The accepted value for the forbidden gap of Ga0.5In0.5As is approximately 0.72 eV.

With a forbidden gap of around 3.61 eV, Li2In2SiS6 is a wide-gap material.

Indium(II) selenide (InSe) is a semiconductor whose forbidden gap is 1.25 eV.

Consider tetraindium triselenide, which has a forbidden gap of 0.65 eV.